Q: What refractive index has been measured for La2O2S (P-3m1)?
A: 2.21.

Task: give the experimental result for FeAl2(SO4)4(H2O)22 (at 589 nm, middle principal value).
Answer: refractive index 1.486

Q: What refractive index has been measured for AlSb (at 3000 nm)?
A: 3.241.

Task: give the experimental result for CaAl2Si2O8 (at 589 nm, anorthite, synthetic, least principal value).
Answer: refractive index 1.575